Reported measurements

Task: give the experimental result for S.
Answer: density 2.07 g/cm³